IrF6 (cubic) by measurement -> melting point 44 °C